Some typical values of the bandgap are 0 eV for UPt2Si2 and 0 eV for CePt3Si.